Values from experiment

According to lab measurements, Fe0.615Ge0.385 (amorphous, film, extrapolated to 0 K, 0 K) has a spin-wave stiffness of 102 meV Å².
In the laboratory, Fe (D0, low-temperature limit) shows a spin-wave stiffness of 308 meV Å².
In the laboratory, Fe (monolayer, one atomic layer on W(110), along Gamma-H, for Fe, 120 K) shows a spin-wave stiffness of 74 meV Å².
In the laboratory, Fe3Sn2 (480 K) shows a spin-wave stiffness of 168 meV Å².